compound & method & standard entropy [J/(mol K)] \\
\hline
BaCO3 (298 K) & experiment & 112 \\
SeO2 (298.15 K) & experiment & 67 \\
CuCl (α, 298.15 K) & experiment & 88 \\
Al2SiO5 (298 K) & experiment & 94 \\
CuO (298 K) & experiment & 43 \\
GeTe (trigonal) & experiment & 91 \\
NiSb (P63/mmc, B8, 298 K) & experiment & 78 \\
HgSO4 (298 K) & experiment & 145 \\
Sb2Te3 (trigonal) & experiment & 234 \\
CuSe (β, 298 K) & experiment & 69 \\
FeS (troilite, 298 K) & experiment & 60 \\
KMg3AlSi3O10(OH)2 (phlogopite (ordered), 298 K) & experiment & 316 \\
MnF2 (P42/mnm, rutile, 298 K) & experiment & 93 \\
NiF2 (298 K) & experiment & 74 \\
AsS (monoclinic, 298 K) & experiment & 63 \\
Mg3Al2Si3O12 (pyrope, 298 K) & experiment & 254 \\